Reported measurements

SnS2 (film, 2p1/2, few-layer CVD flakes on SiO2/Si, for S) | experimental | core-level binding energy 162.9 eV
NaI (4s1/2, for I) | experimental | core-level binding energy 187.4 eV
Cd (3d5/2, for Cd) | experimental | core-level binding energy 404.8 eV
BiOCl (powder, tetragonal, 2p1/2, for Cl) | experimental | core-level binding energy 199.5 eV
Au (4f7/2, Mg Kα source, for Au) | experimental | core-level binding energy 83.95 eV
Bi (4d3/2, for Bi) | experimental | core-level binding energy 463.9 eV
AlF3 (α, Al 2p, charge reference C 1s 285 eV, for Al) | experimental | core-level binding energy 76.9 eV
Ti (Ti 2p3/2, for Ti) | experimental | core-level binding energy 454.1 eV
SbSI ((110) face, 3d5/2, C 1s at 284.5 eV, for I, 293 K) | experimental | core-level binding energy 618.2 eV
Mo (N1 edge (4s), for Mo) | experimental | core-level binding energy 63.2 eV
Na2MoO4 (3d3/2, for Mo) | experimental | core-level binding energy 235 eV
YbInCu4 (3d5/2, Yb2+ (4f14) component, approximate, 27-140 K, for Yb) | experimental | core-level binding energy 1520 eV